Experimental results

NaAlSi2O6 (polycrystal, jadeite, natural jade) | lab-measured | density 3.33 g/cm³
MnTiO3 | lab-measured | density 4.53 g/cm³
CdFe2O4 (spinel) | lab-measured | density 5.76 g/cm³
Eu (293 K) | lab-measured | density 5.259 g/cm³
TiO2 (P42/mnm, rutile, specific gravity, natural mineral) | lab-measured | density 4.25 g/cm³
FeF2(H2O)4 (hexagonal, 298 K) | lab-measured | density 2.2 g/cm³
TiC (cubic, 298 K) | lab-measured | density 4.94 g/cm³
FePO4(H2O)3 (koninckite) | lab-measured | density 2.625 g/cm³